Laboratory data

Experiment gives In (100 K) a thermal conductivity of 98 W/(m K).

Experiments find that Se (gray (trigonal), in the basal plane, 298 K) has a thermal conductivity of 1.31 W/(m K).

Experiment gives Mo (solid at the melting point, 2896 K) a thermal conductivity of 87 W/(m K).

Experiments find that Al2O3 (R-3c, sapphire, 293 K) has a thermal conductivity of 35 W/(m K).

Experiments find that Cu (commercially pure, 293 K) has a thermal conductivity of 397 W/(m K).

Experiments find that ZrC (approximate value, 1773 K) has a thermal conductivity of 27.2 W/(m K).

Experiments find that ZnSe (F-43m, zincblende, Cr2+-doped laser crystal) has a thermal conductivity of 18 W/(m K).

Experiments find that Si3N4 (ceramic, ceramic of bulk density 3.31 g/cm3) has a thermal conductivity of 15 W/(m K).

Experiments find that C (monolayer, graphene, approximate, in the basal plane) has a thermal conductivity of 2000 W/(m K).

Experiments find that Te2Br4Cl4 (298 K) has a thermal conductivity of 0.5 W/(m K).

Experiment gives LaS (450 K) a thermal conductivity of 29.9 W/(m K).

Experiments find that Si3N4 (ceramic, highest value, sintered with Y2O3-MgO) has a thermal conductivity of 177 W/(m K).

Experiment gives ThO2 (ceramic, sintered, 373 K) a thermal conductivity of 9.2 W/(m K).

Experiment gives UO2 (ceramic, corrected to zero porosity, 473 K) a thermal conductivity of 7.95 W/(m K).

Experiments find that VN (Fm-3m, B1) has a thermal conductivity of 11.3 W/(m K).

Experiment gives CsI (Pm-3m, 300 K) a thermal conductivity of 1.05 W/(m K).